CeBr3 | measured | melting point 726 °C
W2B (congruent) | measured | melting point 2740 °C
K3Ga3Ge7S20 (monoclinic, congruent) | measured | melting point 787 °C
KCdCl3 | measured | melting point 431 °C
P(NCO)3 | measured | melting point -2 °C
Xe (solid) | measured | melting point -111.5 °C
ThS (in hydrogen) | measured | melting point 2340 °C
TiO | measured | melting point 1722 °C
KF(HF)3 | measured | melting point 65.8 °C
ZrN (Fm-3m, NaCl type) | measured | melting point 2980 °C
Te(OH)6 (cubic) | measured | melting point 136 °C
Cu2FeSnSe4 (incongruent) | measured | melting point 772 °C
K2Se | measured | melting point 820 °C
Li3AlF6 | measured | melting point 790 °C
K2SO4 | measured | melting point 1057 °C
Te3Cl2 (incongruent (peritectic)) | measured | melting point 239 °C
ZrO2 (relative to alumina at 2042 C) | measured | melting point 2710 °C
CsI (Pm-3m, CsCl structure) | measured | melting point 626 °C
HfW2 (Fd-3m, cubic Laves (C15)) | measured | melting point 2650 °C
TaTeCl9 | measured | melting point 182 °C
Li4(OH)3Br (incongruent, peritectic temperature) | measured | melting point 289 °C
K10Zn4Ge4S17 (cubic, congruent) | measured | melting point 656 °C
Gd2S3 (γ) | measured | melting point 1885 °C
GeO2 (P3121, trigonal, C8 type) | measured | melting point 1115 °C
Ca(NO3)2(H2O)3 | measured | melting point 51.1 °C
H2SeO4(H2O) | measured | melting point 24 °C
P4O6 | measured | melting point 22.7 °C
CdCl2 | measured | melting point 565 °C
Er (P63/mmc, hcp) | measured | melting point 1529 °C
KZrF5 (congruent) | measured | melting point 475 °C
NaHfF5 | measured | melting point 540 °C
TlI | measured | melting point 446 °C